Measured properties

As measured, Ba3BiB3O9 (incongruent, liquidus at 865 C) is found to have a melting point of 827 °C.

As measured, Dy2O3 is found to have a melting point of 2390 °C.